Values from experiment

## CoFe (polycrystal, γ, for Fe, 1285 to 1437 K)
Lab-measured results
activation energy of diffusion: 286.8 kJ/mol

## Cu (for In, 602 to 1351 K)
Lab-measured results
activation energy of diffusion: 178 kJ/mol

## Fe (Fm-3m, polycrystal, γ, for Mn, 1193 to 1553 K)
Lab-measured results
activation energy of diffusion: 261.7 kJ/mol

## BeO (for O, 1573 to 1973 K)
Lab-measured results
activation energy of diffusion: 286.3 kJ/mol

## Fe3O4 (magnetite, for O)
Lab-measured results
activation energy of diffusion: 202.5 kJ/mol

## Cu (dilute, for Au)
Lab-measured results
activation energy of diffusion: 206 kJ/mol

## U (gamma, dilute limit, gamma range, for Cr)
Lab-measured results
activation energy of diffusion: 91 kJ/mol

## GaAs (for Cu, 373 to 873 K)
Lab-measured results
activation energy of diffusion: 50.3 kJ/mol